Experimental results

compound & method & refractive index \\
\hline
CaCO3(H2O)6 (C2/c, at 589 nm, ikaite, greatest principal value) & experiment & 1.545 \\
CeSF (at 589 nm, middle principal value) & experiment & 2.03 \\